Values from experiment

## Pb(Co0.33Ta0.67)O3 (perovskite-type)
Experimental results
density: 10.191 g/cm³

## NaBiSe2 (Fm-3m, powder, NaCl type, disordered cations)
Experimental results
density: 6.4 g/cm³

## Nb2GaC
Experimental results
density: 7.73 g/cm³

## Al2Si2O5(OH)4 (Cc, halloysite, X-ray density)
Experimental results
density: 2.57 g/cm³

## ZnGa2Se4 (I-4, defect chalcopyrite, structure uncertain)
Experimental results
density: 5.21 g/cm³

## KOCN
Experimental results
density: 2.048 g/cm³

## ZnO (300 K)
Experimental results
density: 5.63 g/cm³

## Ba(H2PO4)2 (277 K)
Experimental results
density: 2.9 g/cm³

## BaAl1.2Fe10.8O19 (ceramic, M-type hexaferrite, X-ray theoretical density, sintered with 3 wt% Bi2O3)
Experimental results
density: 5.193 g/cm³

## BN (h-BN)
Experimental results
density: 2.29 g/cm³

## CuSO4(H2O)5 (triclinic, 298 K)
Experimental results
density: 2.28 g/cm³

## CaHAsO4(H2O)2 (pharmacolite, calculated from X-ray cell)
Experimental results
density: 2.731 g/cm³